Laboratory data

In the laboratory, In0.53Ga0.47As (acceptor, Fe2+/Fe3+ level, for Fe) shows a defect level above the valence band of 0.39 eV.

In the laboratory, Ge (acceptor, first of two levels, for Cd) shows a defect level above the valence band of 0.05 eV.

In the laboratory, Ge (substitutional, -/2- transition, for Cu) shows a defect level above the valence band of 0.33 eV.

In the laboratory, Si (donor, first level, for Au) shows a defect level above the valence band of 0.35 eV.

In the laboratory, Si (interstitial Fe, for Fe) shows a defect level above the valence band of 0.4 eV.

According to lab measurements, Si (donor, for Sb) has a defect level above the valence band of 1.07 eV.

According to lab measurements, Ge (Sb co-doped, for Hg) has a defect level above the valence band of 0.09 eV.

In the laboratory, Si (hole trap, quenched, for Cu) shows a defect level above the valence band of 0.22 eV.

In the laboratory, GaN (P63mc, wurtzite, acceptor, Ga site, for Be) shows a defect level above the valence band of 0.09 eV.

In the laboratory, Si (donor, for interstitial carbon) shows a defect level above the valence band of 0.28 eV.

According to lab measurements, GaAs (first acceptor level, substitutional on Ga site, for Cu) has a defect level above the valence band of 0.146 eV.

According to lab measurements, GaAs (acceptor, Ga site, for Zn) has a defect level above the valence band of 0.0307 eV.